Laboratory data

## Mo6S8 (PbMo6S8 type)
Lab-measured results
superconducting temperature: 1.6 K

## Mo0.38Re0.62 (film, σ phase, sputtered on sapphire at 1250 °C; bulk is much lower)
Lab-measured results
superconducting temperature: 14.6 K